Reported measurements

composition, source, cohesive energy [kJ/mol]
"Rb (heat of atomization at 25 C, 298 K)", measured, 82
"Co (P63/mmc, hcp)", measured, 423.7
"Cu (enthalpy of atomization at 25 C, 298 K)", measured, 341
"Pu (enthalpy of atomization from standard state, 298 K)", measured, 352
"Sn (standard sublimation enthalpy, 298 K)", measured, 301.2
B (standard enthalpy of atomisation), measured, 560
"Li (bcc, atomization enthalpy at 298 K, 298 K)", measured, 159.4
"Ag (sublimation enthalpy at 298 K, 298 K)", measured, 284.9